Laboratory data

## Ba(Y0.67U0.33)O3 (Fm-3m, (NH4)3FeF6 structure, ordered perovskite)
Measured results
unit cell: a = 8.7 Å

## Nb44Cr30Al12C14 (Fd-3m, eta (filled Ti2Ni type))
Measured results
unit cell: a = 11.66 Å

## FeSb (NiAs type)
Measured results
unit cell: a = 4.068 Å, c = 5.14 Å

## Cu2ZnSiS4 (β, orthorhombic, 180 K)
Measured results
unit cell: c = 7.421 Å

## Ti3Ge (I-4, Fe3P type)
Measured results
unit cell: a = 10.29 Å, c = 5.14 Å

## Nd3Ga5O12 (Ia-3d, garnet)
Measured results
unit cell: a = 12.54 Å

## Mg2SiO4 (forsterite, olivine type, 298 K)
Measured results
unit cell: a = 4.758 Å, b = 10.21 Å, c = 5.98 Å

## TbCo2Si2 (I4/mmm, powder, ThCr2Si2 type)
Measured results
unit cell: a = 3.901 Å, c = 9.797 Å

## NH4ZnF3 (Pm-3m, cubic perovskite, 298 K)
Measured results
unit cell: a = 4.118 Å

## FeCl3 (R-3, molysite)
Measured results
unit cell: a = 6.065 Å, c = 17.42 Å

## ZrO2 (cubic, CaO-stabilized, rounded value)
Measured results
unit cell: a = 5.1 Å

## AgMg(H2O)2BP2O8(H2O) (hexagonal)
Measured results
unit cell: a = 9.458 Å, c = 15.83 Å

## DyCoGa5 (P4/mmm, HoCoGa5 type)
Measured results
unit cell: a = 4.216 Å, c = 6.802 Å

## TaB (TlI type, Amma setting)
Measured results
unit cell: a = 3.16 Å, b = 3.28 Å, c = 8.67 Å

## (NH4)2PdS11(H2O)2 (P4/mnc)
Measured results
unit cell: a = 11.065 Å, c = 6.862 Å

## Ba2NiCoF9 (tetragonal)
Measured results
unit cell: a = 20.553 Å, c = 15.355 Å

## CaCr0.5Re0.5O3 (orthorhombic perovskite)
Measured results
unit cell: a = 5.38 Å, b = 7.67 Å, c = 5.47 Å

## TiO1.25 (I4/m, ordered tetragonal superstructure, long annealed at 700 and 400 C)
Measured results
unit cell: a = 6.594 Å

## FeAsO4(H2O)2 (scorodite)
Measured results
unit cell: a = 9.98 Å, b = 10.26 Å, c = 8.88 Å

## NH4Mn8O16 (I4/m, hollandite type)
Measured results
unit cell: a = 9.865 Å, c = 2.849 Å

## CaTiSiO5 (titanite)
Measured results
unit cell: a = 6.56 Å, b = 8.72 Å, c = 7.44 Å

## Ca3N2
Measured results
unit cell: a = 3.56 Å, c = 4.12 Å

## MgCe (Pm-3m, CsCl type)
Measured results
unit cell: a = 3.912 Å

## CuEr3PbS6 (orthorhombic)
Measured results
unit cell: a = 11.3 Å, b = 11.55 Å, c = 4.036 Å